Reported measurements

Q: What electron mass has been measured for GaP (conduction band, at 119 um wavelength, transverse)?
A: 0.254 m_e.

Q: What electron mass has been measured for Cd3As2 (2.6e+18 carriers per cm³, transverse cyclotron mass at Fermi level, nonparabolic band, 4.2 to 40 K)?
A: 0.042 m_e.

Q: What electron mass has been measured for InAs (bulk)?
A: 0.024 m_e.

Task: give the experimental result for CdSe (apparent mass, H parallel c, photon energy 73.4 meV, above LO phonon energy, transverse, 150 to 300 K).
Answer: electron mass 0.118 m_e

Task: give the experimental result for PbS (longitudinal, 0 K).
Answer: electron mass 0.105 m_e

Task: give the experimental result for HgTe (cubic).
Answer: electron mass 0.03 m_e

Q: What electron mass has been measured for Si (band curvature mass of one valley, transverse, 298 K)?
A: 0.192 m_e.

Q: What electron mass has been measured for SnO2 (film, n-type, degenerate)?
A: 0.3 m_e.

Q: What electron mass has been measured for Ge (Fd-3m, diamond, conductivity, 300 K)?
A: 0.12 m_e.

Q: What electron mass has been measured for Sn (Fd-3m, α (grey tin, diamond structure), density-of-states, Γ8 conduction band, 1.3 K)?
A: 0.0236 m_e.

Q: What electron mass has been measured for Mg2Si0.6Sn0.4 (polycrystal, 1.8e+20 carriers per cm³, density-of-states, n-type, Sb-doped, two conduction bands)?
A: 1.07 m_e.

Task: give the experimental result for InAs (Γ valley, isotropic band-edge mass).
Answer: electron mass 0.023 m_e

Q: What electron mass has been measured for Hg0.9Cd0.1Te (8.5e+17 carriers per cm³, at Fermi level, degenerate n-type, 300 K)?
A: 0.033 m_e.

Task: give the experimental result for Si (Δ minimum, longitudinal, 4.2 K).
Answer: electron mass 0.916 m_e

Task: give the experimental result for ZnO (P63mc, wurtzite).
Answer: electron mass 0.3 m_e

Q: What electron mass has been measured for InSb (6.7e+15 carriers per cm³, n-type, at Fermi level 9.05 meV above band edge, 4.2 K)?
A: 0.015 m_e.